Laboratory data

According to lab measurements, ZnSe (n-type; average where reported values spread, with In, 300 K) has a Schottky barrier for electrons of 0.91 eV.
In the laboratory, GaN (approximate value, with Pt) shows a Schottky barrier for electrons of 1.2 eV.
According to lab measurements, Si ((111) face, n-type, type B root3 x root3 interface, with CoSi2) has a Schottky barrier for electrons of 0.27 eV.
According to lab measurements, SiC (P63mc, (0001) face, 4H, n-type, contact annealed at 300 C, with Pd) has a Schottky barrier for electrons of 1.3 eV.
According to lab measurements, GaN (chemically cleaned, air-exposed surface, with Pd) has a Schottky barrier for electrons of 1.9 eV.
In the laboratory, Si (n-type, polycrystalline contact, (111) and (100) faces, with Sn, 100 to 200 K) shows a Schottky barrier for electrons of 0.58 eV.
According to lab measurements, SiC (F-43m, (100) face, 3C, grown on 3C-SiC, with Ni) has a Schottky barrier for electrons of 0.54 eV.
In the laboratory, Si (n-type, with TiSi2) shows a Schottky barrier for electrons of 0.6 eV.
In the laboratory, Si (reacted at 430 C, Rh over RhSi, with RhSi) shows a Schottky barrier for electrons of 0.79 eV.
In the laboratory, Si ((001) face, laterally homogeneous, image-force corrected, with IrSi) shows a Schottky barrier for electrons of 0.98 eV.
According to lab measurements, Ba0.7Sr0.3TiO3 (film, 185 nm film in Pt/BST/Pt capacitor, high field, with Pt) has a Schottky barrier for electrons of 0.8 eV.
According to lab measurements, Si (n-type, sputtered TiN, after vacuum annealing at 600 C, with TiN) has a Schottky barrier for electrons of 0.55 eV.
According to lab measurements, Si ((100) face, n-type, polycrystalline contact, with TaSi2) has a Schottky barrier for electrons of 0.58 eV.
According to lab measurements, Si (n-type, approximate, with Cr) has a Schottky barrier for electrons of 0.57 eV.
According to lab measurements, ZnSe (with Pt) has a Schottky barrier for electrons of 1.4 eV.
In the laboratory, CdS (typical value, with Cu) shows a Schottky barrier for electrons of 0.5 eV.
In the laboratory, SiC (P63mc, 4H, approximate typical value, n-type, with Ti) shows a Schottky barrier for electrons of 1.2 eV.
According to lab measurements, ZnS (n-type, highest reported value, with In, 300 K) has a Schottky barrier for electrons of 1.5 eV.
According to lab measurements, Si ((111) face, Si(111)(root3 x root3)R30-Pb interface structure, with Pb) has a Schottky barrier for electrons of 0.93 eV.
In the laboratory, GaN (1.3e+17 carriers per cm³, neutron-irradiated 60 h (DTN area), high 14C content, leaky non-ideal diode, ideality factor 1.71, with Pt) shows a Schottky barrier for electrons of 0.452 eV.
According to lab measurements, SiC (F-43m, 3C, n-type, as-deposited contact, with Al) has a Schottky barrier for electrons of 0.16 eV.
According to lab measurements, GaAs (n-type, NH4OH:H2O cleaned, contact annealed at 350 C, with Mn) has a Schottky barrier for electrons of 0.8 eV.
In the laboratory, Si (n-type Si, mostly polycrystalline silicide, with CoSi2) shows a Schottky barrier for electrons of 0.64 eV.
According to lab measurements, GaAs (Se-implanted n-type, annealed 10 min at 800-950 C, ideality 1.1-1.2, with W) has a Schottky barrier for electrons of 0.73 eV.
According to lab measurements, Si (n-type, chemically prepared surface, with W, 300 K) has a Schottky barrier for electrons of 0.65 eV.
In the laboratory, CdS (n-type; average where reported values spread, with Ti, 300 K) shows a Schottky barrier for electrons of 0.84 eV.
In the laboratory, ZrO2 (film, ALD film on (100) Si, with Ni) shows a Schottky barrier for electrons of 3.2 eV.
According to lab measurements, SiC (6H, n-type, Si face, with Mn, 300 K) has a Schottky barrier for electrons of 0.96 eV.
According to lab measurements, Si (epitaxial Si overgrown on CoSi2, approximate, with CoSi2) has a Schottky barrier for electrons of 0.69 eV.
According to lab measurements, GaAs ((100) face, n-type, chemically etched surface, with Ni, 300 K) has a Schottky barrier for electrons of 0.83 eV.
In the laboratory, Si (with Au, 300 K) shows a Schottky barrier for electrons of 0.81 eV.
In the laboratory, GaAs (commonly accepted value, with Au) shows a Schottky barrier for electrons of 0.9 eV.